Reported measurements

Experiment gives SnF2 (relative to grey Sn, for Sn) an isomer shift of 1.55 mm/s. Experiment gives Mg0.756Mn0.244Fe2O4 (powder, against Co57 in stainless steel source, for Fe) an isomer shift of 0.4 mm/s. Experiment gives Fe0.727Al0.273 (DO3, mean, relative to alpha-Fe, ordered alloy, for Fe) an isomer shift of 0.136 mm/s. Experiments find that SnO (amorphous, film, relative to BaSnO3; as-deposited, film also contains SnO2 and Sn, for Sn, 295 K) has an isomer shift of 2.73 mm/s. Experiments find that SnI4 (relative to CaSnO3 at room temperature, for Sn, 77 K) has an isomer shift of 1.45 mm/s. Experiments find that (Mg0.13Fe0.87)3Si2O5(OH)4 (lizardite, against Fe metal; octahedral Fe2+, 52% of area, for Fe, 298 K) has an isomer shift of 1.16 mm/s. Experiments find that FeF3 (relative to Fe metal, for Fe, 298 K) has an isomer shift of 0.49 mm/s. Experiments find that ZnCrFeO4 (relative to Fe metal, for Fe, 295 K) has an isomer shift of 0.33 mm/s.